Laboratory data

- Hg0.8Tl0.2Ba2Ca2Cu3O8 (nominal composition, oxygen content 8+delta): superconducting temperature (measured) 138 K
- CoSi2: superconducting temperature (measured) 1.45 K